Laboratory data

Si (77 K) | lab-measured | electron mobility 2.1 m²/(V s)
InAs0.145Sb0.855 (film, 1.1e+16 carriers per cm³, n-type, recrystallized 3.3 um film, Hall, 77 K) | lab-measured | electron mobility 3.5 m²/(V s)
InAs0.79Sb0.21 (polycrystal, n-type, 273 K) | lab-measured | electron mobility 2 m²/(V s)
InSb (as high as, undoped, 298 K) | lab-measured | electron mobility 8 m²/(V s)
C (Fd-3m, diamond, intrinsic, 293 K) | lab-measured | electron mobility 0.17 m²/(V s)
Sn (gray tin, 298 K) | lab-measured | electron mobility 0.25 m²/(V s)
InAs (film, 6.2e+13 carriers per cm³, undoped epitaxial layer on n++-InAs, grown In-rich, acceptor-type defects, 77 K) | lab-measured | electron mobility 1.5 m²/(V s)
HgTe (F-43m, polycrystal, 5.9e+17 carriers per cm³, zincblende, Hall, 77 K) | lab-measured | electron mobility 0.81 m²/(V s)
Pb0.97Eu0.03Te (film, n-type epilayer, below 10 K) | lab-measured | electron mobility 2 m²/(V s)
InAs (film, 3.1e+15 carriers per cm³, 6.2 um MBE film on GaAs, peak near liquid-nitrogen temperature, 77 K) | lab-measured | electron mobility 5.173 m²/(V s)
HgTe (F-43m, polycrystal, 7.3e+17 carriers per cm³, zincblende, Hall, 373 K) | lab-measured | electron mobility 0.99 m²/(V s)